Reported measurements

Y (573 K) by measurement -> thermal conductivity 15 W/(m K)
Si3N4 (ceramic, sintered 12 h at 1900 C with MgO and Y2Si4N6C additives) by measurement -> thermal conductivity 120 W/(m K)
SiO2 (amorphous, vitreous, 373 K) by measurement -> thermal conductivity 1.7 W/(m K)
Ni0.78Cr0.22 (673 K) by measurement -> thermal conductivity 18.957 W/(m K)
Nb4AlC3 (298 K) by measurement -> thermal conductivity 13.5 W/(m K)
Ni0.78Cr0.22 (approximate value, 273 K) by measurement -> thermal conductivity 12 W/(m K)
Zr (hcp, 298 K) by measurement -> thermal conductivity 23 W/(m K)
AlN (hexagonal) by measurement -> thermal conductivity 285 W/(m K)
B4C by measurement -> thermal conductivity 43 W/(m K)
Al2O3 (ceramic, dense, 293 K) by measurement -> thermal conductivity 30 W/(m K)
Pt (recommended values, high purity, RRR about 1000, 300 K) by measurement -> thermal conductivity 71.6 W/(m K)
NaI (Fm-3m, rocksalt, 100 K) by measurement -> thermal conductivity 4.7 W/(m K)
LiYb0.05Y0.95F4 (along c, 150 K) by measurement -> thermal conductivity 9.6 W/(m K)
Yb2Zr2O7 (1073 K) by measurement -> thermal conductivity 1.58 W/(m K)
S (298 K) by measurement -> thermal conductivity 0.23 W/(m K)
Si3N4 (ceramic, sintered 1900 °C 3 h, Y2O3 + MgO additives, 298 K) by measurement -> thermal conductivity 87 W/(m K)
Cs (solid state, 298 K) by measurement -> thermal conductivity 36.1 W/(m K)
TiO2 (ceramic, 298 K) by measurement -> thermal conductivity 8 W/(m K)
Ti (P63/mmc, α, 273 to 373 K) by measurement -> thermal conductivity 15.1 W/(m K)
In1.98Co0.02O3 (polycrystal, 1073 K) by measurement -> thermal conductivity 2 W/(m K)
Zr (293 K) by measurement -> thermal conductivity 24.1 W/(m K)
Al2O3 (1773 K) by measurement -> thermal conductivity 5.5 W/(m K)
Bi2Te3 (n-type, 373 K) by measurement -> thermal conductivity 0.98 W/(m K)
Cu (foil) by measurement -> thermal conductivity 380 W/(m K)
Al2O3 (R-3c, sapphire, 100 K) by measurement -> thermal conductivity 450 W/(m K)
Zr (P63/mmc, hcp) by measurement -> thermal conductivity 22.6 W/(m K)
Sn (β (white tin), 273 to 373 K) by measurement -> thermal conductivity 73.2 W/(m K)
Cr (Im-3m, bcc) by measurement -> thermal conductivity 93.9 W/(m K)
Co (α, hcp, 300 K) by measurement -> thermal conductivity 95 W/(m K)
LiNO3 by measurement -> thermal conductivity 1.35 W/(m K)
Si (film, single-crystal SOI layer, 3 um thick, B-doped 1.0e19 cm-3, 300 K) by measurement -> thermal conductivity 107 W/(m K)
Al2O3 (R-3c, corundum, 500 K) by measurement -> thermal conductivity 24.2 W/(m K)